SiC (P63mc, (0001) face, 4H, p-type, contact annealed at 300 C, with Ti) by measurement -> Schottky barrier for holes 1.9 eV
GaAs (interface Fermi level relative to valence-band maximum, with Al) by measurement -> Schottky barrier for holes 0.62 eV